Measured properties

compound	reflectance (measured) [%]
Bi4Se2S (R-3m, at 640 nm, laitakarite, R1, lower of two polarised values)	43.3
SnO2 (cassiterite, visible light, in the basal plane)	11
Pb6Sn2FeSb2S14 (at 589 nm, potosiite, R2, maximum of bireflectance)	35.1
CuFeS2 (I-42d, at 600 nm, chalcopyrite, mean, unpolarised light, natural ore grains)	47.1
Rh (film, at 400 nm, freshly evaporated opaque film)	77.4
NaF (at 25000 nm, polished surface)	56
Pd2SnCu (Pmmm, at 440 nm, cabriite, R2, polarised, natural mineral)	44.5
Os (at 400 nm, native osmium, natural mineral, mean over measurements, unpolarised, in air)	61.2
Cu2FeSn3S8 (I41/a, at 700 nm, rhodostannite, R2, polished section of natural mineral)	30.3
CuFe2S3 (at 600 nm, cubanite, maximum)	42
Cu2O (at 589 nm, cuprite)	22.5
Cu (film, at 400 nm, fresh vacuum-evaporated surface)	47.5
Rh (film, at 10000 nm)	96
K (at 589 nm)	91.4
PdHg (P4/mmm, at 440 nm, potarite)	57.5
Cu3AsS4 (enargite, green light, greatest principal value)	28.5